In the laboratory, Ba0.5K0.5Fe2As2 shows a superconducting temperature of 37 K. According to lab measurements, Pd3Te (Im-3m, cI2 (W type)) has a superconducting temperature of 0.76 K. In the laboratory, PbMo6S8 (Chevrel) shows a superconducting temperature of 15.3 K. In the laboratory, Zn (fixed-point device reference value) shows a superconducting temperature of 0.85 K. In the laboratory, HgBa2CaCu2O6 (film) shows a superconducting temperature of 121 K. In the laboratory, Bi2Sr2CaCu2O8 (film, 2212, zero resistance, annealed 880 C 3 h, minor 2223 phase) shows a superconducting temperature of 80 K. In the laboratory, YBa2Cu3O6.95 (polycrystal, orthorhombic-I) shows a superconducting temperature of 92 K. In the laboratory, PbMo6S8 (rhombohedral Chevrel phase, approximate value) shows a superconducting temperature of 15 K.